| Material | E_g (eV) |
|---|---|
| PtAs2 | 0.5 |
| CaPt3P | 0 |